[lab-measured] Ru (along c, 293 K): transverse speed of sound = 3.95 km/s